{"formula": "Li2O (1s, for Li)", "source": "measured", "core-level binding energy [eV]": 55.6}
{"formula": "Hf0.37Ti0.75O2 (film, 4f7/2, PEALD film with C and Cl residue, for Hf, 298 K)", "source": "measured", "core-level binding energy [eV]": 17.43}
{"formula": "GdF3 (4f, ionization energy from vacuum level, main peak, for Gd)", "source": "measured", "core-level binding energy [eV]": 18.9}
{"formula": "BeF2 (1s, for Be)", "source": "measured", "core-level binding energy [eV]": 115.3}
{"formula": "FeS (P4/nmm, powder, mackinawite, 2p3/2, for Fe)", "source": "measured", "core-level binding energy [eV]": 707.25}
{"formula": "Ho(IO3)3 (4d5/2, for Ho)", "source": "measured", "core-level binding energy [eV]": 165.4}
{"formula": "Tm (4d3/2, for Tm)", "source": "measured", "core-level binding energy [eV]": 180}
{"formula": "Cu1.75S (film, orthorhombic anilite, 2p1/2, for Cu)", "source": "measured", "core-level binding energy [eV]": 952.1}
{"formula": "Sr (4s, for Sr)", "source": "measured", "core-level binding energy [eV]": 38}
{"formula": "Cr2O3 (film, Cr 2p, thin oxide on stainless steel, for Cr)", "source": "measured", "core-level binding energy [eV]": 577}
{"formula": "Ti (M2,3, for Ti)", "source": "measured", "core-level binding energy [eV]": 34}
{"formula": "Cr (2p3/2 (L3), for Cr)", "source": "measured", "core-level binding energy [eV]": 574}
{"formula": "Cu0.1Pd0.9 (3d5/2, for Pd)", "source": "measured", "core-level binding energy [eV]": 335}
{"formula": "RbCl (2p1/2, for Cl)", "source": "measured", "core-level binding energy [eV]": 200.7}
{"formula": "Te (3d5/2, for Te)", "source": "measured", "core-level binding energy [eV]": 572.85}
{"formula": "Pr2(SO4)3(H2O)8 (3d5/2, relative to vacuum level, for Pr)", "source": "measured", "core-level binding energy [eV]": 940.2}
{"formula": "SiC (P63mc, (0001) face, 6H, C 1s, bulk component, under few-layer graphene, relative to Fermi level, for C)", "source": "measured", "core-level binding energy [eV]": 283.7}
{"formula": "Ge (3d5/2, relative to valence band top, for Ge)", "source": "measured", "core-level binding energy [eV]": 29}
{"formula": "Ru (Ru 3d3/2, for Ru)", "source": "measured", "core-level binding energy [eV]": 284.3}
{"formula": "GaAs (3d5/2, nanowire core under SrTiO3 shell, for Ga, 298 K)", "source": "measured", "core-level binding energy [eV]": 18.9}
{"formula": "HfH1.6 (5p3/2, for Hf)", "source": "measured", "core-level binding energy [eV]": 30.3}
{"formula": "MnO2 (α, 2p3/2, second of two components, H+ form, for Mn)", "source": "measured", "core-level binding energy [eV]": 642.8}
{"formula": "Pt (4p1/2, for Pt)", "source": "measured", "core-level binding energy [eV]": 609.2}
{"formula": "Pb (5d3/2, for Pb)", "source": "measured", "core-level binding energy [eV]": 20.6}
{"formula": "Na2SO4 (Na 1s, for Na)", "source": "measured", "core-level binding energy [eV]": 1071}
{"formula": "P (2p1/2, for P)", "source": "measured", "core-level binding energy [eV]": 131}
{"formula": "Te (4d3/2, from valence band top, for Te)", "source": "measured", "core-level binding energy [eV]": 41.9}
{"formula": "NdCoO3 (2p3/2, Co3+, for Co)", "source": "measured", "core-level binding energy [eV]": 780.1}
{"formula": "BN (film, 1s, ion-beam-deposited film, boron-rich with minor carbide, for B)", "source": "measured", "core-level binding energy [eV]": 190}
{"formula": "MoSe2 (powder, hexagonal, Mo 3d5/2, C 1s reference 284.8 eV, for Mo)", "source": "measured", "core-level binding energy [eV]": 228.4}
{"formula": "CsI (3p3/2, for Cs)", "source": "measured", "core-level binding energy [eV]": 996.5}
{"formula": "ZnSO3 (Zn 3s, C 1s reference 285 eV, for Zn)", "source": "measured", "core-level binding energy [eV]": 140.8}